Measured properties

[lab-measured] NaCl (77 K): spin-orbit splitting of the valence band = 0.11 eV
[lab-measured] ZnS (P63mc, hexagonal wurtzite, low temperature): spin-orbit splitting of the valence band = 0.086 eV